Reported measurements

Measurements on NaBO2(H2O)2 (printed as specific gravity) yield a density of 1.9 g/cm³.
By experiment, one obtains for Lu2.25Y0.75Al5O12 (Pr-doped) a density of 6.2 g/cm³.
Measurements on TiO2 (P42/mnm, rutile) yield a density of 4.3 g/cm³.
Measurements on FeSbO4 (P42/mnm, powder, rutile) yield a density of 6 g/cm³.
Measurements on Sb (solid at the melting point, 903.65 K) yield a density of 6.6 g/cm³.
By experiment, one obtains for GeS2 (β (low-temperature form)) a density of 3 g/cm³.
By experiment, one obtains for KGaSnS4 (cubic, calculated from X-ray cell) a density of 3.2 g/cm³.
By experiment, one obtains for Pb (cubic) a density of 11 g/cm³.
By experiment, one obtains for Be (hexagonal, theoretical density from unit cell, 298 K) a density of 1.8 g/cm³.
By experiment, one obtains for Ca2Al2SiO7 (P-421m, gehlenite, from X-ray cell) a density of 3.1 g/cm³.
By experiment, one obtains for Al (800 K) a density of 2.6 g/cm³.
By experiment, one obtains for LaCl3 (298 K) a density of 3.8 g/cm³.